Reported measurements

Sr(UO2)(SeO3)2 by measurement -> unit cell a = 5.67 Å, b = 6.76 Å, c = 11.26 Å
CsTmP4O12(H2O)6 by measurement -> unit cell a = 8.64 Å, b = 12.33 Å, c = 15.06 Å
Th (α fcc) by measurement -> unit cell a = 5.09 Å
KMnF4(H2O) (C2/c setting, 298 K) by measurement -> unit cell c = 10.49 Å
InTe (tetragonal, TlSe type) by measurement -> unit cell a = 8.44 Å, c = 7.14 Å
Al9BaFe2 (P6/mmm) by measurement -> unit cell a = 8.04 Å, c = 3.89 Å
ZnGeN2 (wurtzite-related) by measurement -> unit cell a = 5.45 Å, b = 6.44 Å, c = 5.19 Å
Er3F(Si3O10) (fluorthalenite type) by measurement -> unit cell a = 7.28 Å, b = 11.07 Å, c = 10.35 Å